Experimental results

Experiment gives SbSI (along polar axis, clamped (constant strain), approximate, along c, 273 K) a static permittivity of 550.
Experiment gives K3Li2Ta3.5Nb1.5O15 (along c, 298 K) a static permittivity of 30000.
Experiment gives GaAs (high resistivity, approximate, microwave) a static permittivity of 13.
Experiments find that Pb0.86La0.14(Zr0.65Ti0.35)0.965O3 (ceramic) has a static permittivity of 1450.
Experiments find that K0.465Na0.465Li0.07Nb0.93Bi0.07O3 (ceramic, perovskite, at 1 kHz, pressureless sintered ceramic) has a static permittivity of 1435.
Experiments find that KH2PO4 (constant stress, along c) has a static permittivity of 21.6.
Experiments find that Bi3.96Ce0.04Ti2.94W0.03Ta0.03O12 (ceramic, at 1 MHz, 298 K) has a static permittivity of 150.
Experiments find that Al2O3 (ceramic, 99.5% alumina, microwave frequency) has a static permittivity of 9.6.